## Co(NO3)2(H2O)6 (298.15 K)
Measured results
heat capacity: 452 J/(mol K)

## Zn
Measured results
heat capacity: 26.3 J/(mol K)

## S (monoclinic β, 298 K)
Measured results
heat capacity: 23.6 J/(mol K)

## C (graphite, 293 K)
Measured results
heat capacity: 8.292 J/(mol K)

## CoO (298 K)
Measured results
heat capacity: 55.23 J/(mol K)

## LiCl (298.15 K)
Measured results
heat capacity: 48.028 J/(mol K)

## B2O3 (amorphous, glass, 298 K)
Measured results
heat capacity: 62.969 J/(mol K)

## SiO2 (cristobalite, 298 K)
Measured results
heat capacity: 45 J/(mol K)